Values from experiment

Task: give the experimental result for Cu1.2Mo6S8 (Chevrel).
Answer: superconducting temperature 5.6 K

Task: give the experimental result for (Nb0.1Mo0.3W0.3Re0.2Ru0.1)5Si3 (I4/mcm, W5Si3 type, arc melted).
Answer: superconducting temperature 3.3 K

Task: give the experimental result for Ce2CoIn8.
Answer: superconducting temperature 0.4 K

Task: give the experimental result for YBa2Cu3O7 (film, Tc0, film on Pt buffer layer on MgO).
Answer: superconducting temperature 91 K

Task: give the experimental result for Al (film, highest value, enhanced by optimised thin-film deposition).
Answer: superconducting temperature 5.7 K

Task: give the experimental result for La2Rh3Si5 (oI40 (Co3Si5U2 type)).
Answer: superconducting temperature 4.45 K

Q: What superconducting temperature has been measured for Nb0.615Ir0.385?
A: 2.16 K.

Q: What superconducting temperature has been measured for YBa2Cu3O7 (film, onset, PLD film grown at 751 C)?
A: 92.1 K.

Q: What superconducting temperature has been measured for Tl2Ba2CaCu2O8 (film, Tl-2212, approximate, epitaxial on LaAlO3, sputtered precursor)?
A: 108 K.

Q: What superconducting temperature has been measured for Cd (EPT-76 assigned reference temperature)?
A: 0.519 K.

Task: give the experimental result for LaMo6S8 (R-3, Chevrel).
Answer: superconducting temperature 6.6 K

Task: give the experimental result for MgCNi3.
Answer: superconducting temperature 7.6 K

Q: What superconducting temperature has been measured for B2Ir3La (hP6 CaCu5 type)?
A: 1.65 K.

Task: give the experimental result for La1.85Ba0.15CuO4 (I4/mmm, K2NiF4 type, approximate, bulk superconductivity).
Answer: superconducting temperature 35 K

Task: give the experimental result for NbN0.988.
Answer: superconducting temperature 14.9 K

Task: give the experimental result for CoHf2 (E9_3).
Answer: superconducting temperature 0.56 K